As measured, GaN (P63mc, wurtzite, acceptor, Ga site, for Zn) is found to have a defect level above the valence band of 0.34 eV.

SiC (film, 4H, acceptor, approximate, epilayer, for Al) was studied experimentally, and its defect level above the valence band equals 0.22 eV.

As measured, Ge (acceptor, first of three acceptor levels, for Au) is found to have a defect level above the valence band of 0.16 eV.

As measured, Si (hole trap, seen in p-type Si, for FeH pair (interstitial Fe + H)) is found to have a defect level above the valence band of 0.31 eV.

As measured, Si (donor, interstitial Mn, substitutional Zn, for Mn-Zn pair) is found to have a defect level above the valence band of 0.18 eV.

As measured, Si (donor, substitutional (uncertain), for Co) is found to have a defect level above the valence band of 0.23 eV.

AlN (deep acceptor, singly negative (V_Al-2O_N)1-, Coulomb term neglected, for Al vacancy-two oxygen complex, 298 K) was studied experimentally, and its defect level above the valence band equals 1.2 eV.

GaP (acceptor, neutral to singly ionized (0/-), substitutional Ga site, for Cu) was studied experimentally, and its defect level above the valence band equals 0.5 eV.